Measured properties

compound & method & magnetic anisotropy constant [MJ/m³] \\
\hline
MnGa (P4/mmm, film, L1_0, approximate, 100 nm thick textured film on MgO) & experiment & 1 \\
Ni0.7Co0.004Fe2.2O4 (K1, 298 K) & experiment & -0.001 \\
Y1.2Ca0.75Sm0.3Tm0.75Fe4.25Ge0.75O12 (Ia-3d, film, garnet, growth-induced uniaxial Ku, epitaxial film, 1.62 um thick) & experiment & 0.00389 \\
Mg0.94Fe2.06O4 (high saturation magnetisation sample, 77 K) & experiment & -0.0153 \\
Ni0.482Fe0.518 (furnace cooled, more nearly disordered, 298 K) & experiment & 0.0005 \\
FePd (P4/mmm, L1_0, 298 K) & experiment & 1.8 \\
Ni (approximate value, 298 K) & experiment & -0.005 \\
Mn0.45Zn0.55Fe2O4 (298 K) & experiment & -0.0004 \\
Co0.81Cr0.19 (film, hcp, 100 nm c-axis textured sputtered film on Si) & experiment & 0.1335 \\
Fe (α, 298 K) & experiment & 0.047 \\
Mg0.50Fe2.50O4 (K1, 293 K) & experiment & -0.00575 \\
Co0.036Mg0.75Mn0.53Fe1.71O3.996 (Fd-3m, spinel, K1, 88 K) & experiment & 0.046 \\